As measured, V (200 K) is found to have a linear thermal expansion coefficient of 8.16 10⁻⁶/K.